Measured properties

## NH4H2PO4
Experimental results
elastic constant C12: 5 GPa